According to lab measurements, Si (epitaxial Si grown on CoSi2, approximate value, with CoSi2) has a Schottky barrier for electrons of 0.69 eV.